Reported measurements

| formula | refractive index, experimental |
|---|---|
| GeO2 (hexagonal, along c) | 1.735 |
| K0.95Li0.05Ta0.31Nb0.69O3 (at 633 nm, tetragonal, in the basal plane, 298 K) | 2.2791 |
| Al2SiO5 (at 589 nm, andalusite, natural, 2.8% of Al replaced by Mn, Fe, Ti, middle principal value) | 1.641 |
| BaGe4O9 (at 589 nm, hexagonal, greatest principal value) | 1.805 |
| H3BO3 (P-1, at 589 nm, sassolite, greatest principal value) | 1.459 |
| Y2O3 (film, at 330 nm) | 1.89 |
| KSc(SO4)2 (at 589 nm, crystals regarded as uniaxial positive, along c) | 1.537 |
| MgCl2(H2O)6 (C2/m, at 589 nm, bischofite, middle principal value) | 1.505 |
| (UO2)3(SO4)2(OH)2(H2O)8 (at 589 nm, zippeite, least principal value) | 1.655 |
| Li(N2H5)BeF4 (at 577 nm, least principal value) | 1.3999 |
| BaSO4 (Pnma, at 589 nm, barite, single listed value) | 1.64 |
| Al2Si4O10(OH)2 (at 589 nm, pyrophyllite, least principal value) | 1.56 |
| Na2B4O7(H2O)10 (at 589 nm, borax, anisotropic crystal) | 1.4694 |
| AgBr (at 589 nm, bromargyrite) | 2.253 |
| GaP (extrapolated to infinite wavelength) | 3.08 |
| Al2SiO5 (at 589 nm, sillimanite, synthetic, greatest principal value) | 1.677 |
| MgF2 (film, at 633 nm, evaporated at 280 °C substrate temperature, measured in vacuum) | 1.384 |
| Ca2Mg5Si8O22(OH)2 (at 589 nm, tremolite, mean index, natural asbestos fibre) | 1.61 |
| NaClO4 (Cmcm, at 589 nm, orthorhombic, greatest principal value) | 1.4731 |
| Gd3Ga5O12 (Eu-doped) | 1.96 |
| AgCl0.25Br0.75 (at 10600 nm) | 2.21 |
| AlN (infrared) | 2.1 |
| BaB2O4 (at 532 nm, β, along c, 293 K) | 1.55 |
| Na4Fe2(SO4)4(OH)2(H2O)3 (at 589 nm, metasideronatrite, greatest principal value) | 1.634 |